Values from experiment

formula, source, unit cell
"La0.57Co4Sb10.1Ge2.38 (powder, filled skutterudite)", measured, a = 8.95 Å
"Ge (Fd-3m, diamond cubic, 293 K)", measured, a = 5.656 Å
GaLi3N2 (E9d), measured, a = 9.61 Å
"CdIn2Se4 (tetragonal, cell with c = 1163 pm)", measured, a = 5.815 Å
ZnMn3O7(H2O)3 (chalcophanite), measured, "a = 7.533 Å, c = 20.794 Å"
Cu3AsS4 (enargite), measured, "a = 7.407 Å, b = 6.436 Å, c = 6.154 Å"
"AlAsO4 (trigonal, 173 K)", measured, "a = 5.022 Å, c = 11.215 Å"
"Sr(Cr0.67U0.33)O3 (Fm-3m, (NH4)3FeF6 structure, ordered perovskite)", measured, a = 8 Å
"La2CuO4 (orthorhombic, distorted K2NiF4 type, Abma setting, a > b)", measured, "a = 5.406 Å, b = 5.37 Å, c = 13.15 Å"
"Fe2N (ξ, orthorhombic)", measured, "a = 5.52 Å, b = 4.83 Å, c = 4.43 Å"
Cs3ThF7 (cubic), measured, a = 10.04 Å
Te (trigonal), measured, "a = 4.46 Å, c = 5.93 Å"
La3Co (D0_11), measured, "a = 7.277 Å, b = 10.02 Å, c = 6.575 Å"
VPO4F (monoclinic), measured, "a = 7.155 Å, b = 7.101 Å, c = 7.116 Å"
"Fe3O3F (Fd-3m, spinel)", measured, a = 8.408 Å
"ZrP2O7 (Pa-3, K6_1 type)", measured, a = 8.22 Å